[lab-measured] W0.33NbMoTa (Im-3m, polycrystal, bcc, laser-deposited, as-built, porous sample, 298 K): Vickers hardness = 485 kgf/mm²
[lab-measured] HfN (Fm-3m, rock salt): Vickers hardness = 1640 kgf/mm²